Experiment gives Ta (Im-3m, bcc, adiabatic, 298 K) an elastic constant C44 of 82.47 GPa.
Experiments find that SiO2 (α, 298 K) has an elastic constant C44 of 57.8 GPa.
Experiments find that Y (hexagonal, 400 K) has an elastic constant C44 of 23.33 GPa.
Experiment gives BaSO4 (barite, 458 K) an elastic constant C44 of 11.88 GPa.
Experiments find that KCl (Fm-3m, NaCl structure) has an elastic constant C44 of 6.33 GPa.
Experiment gives Cu (Fm-3m, fcc, 298 K) an elastic constant C44 of 75.5 GPa.
Experiments find that Ni (293 K) has an elastic constant C44 of 112 GPa.
Experiment gives NaCl (extrapolated to 0 K, 0 K) an elastic constant C44 of 13.31 GPa.
Experiments find that HgSe (298 K) has an elastic constant C44 of 22 GPa.
Experiment gives K (low reliability, 298 K) an elastic constant C44 of 1.88 GPa.
Experiment gives Te (trigonal, 293 K) an elastic constant C44 of 34.1 GPa.
Experiments find that NaCl (adiabatic, 298 K) has an elastic constant C44 of 12.8 GPa.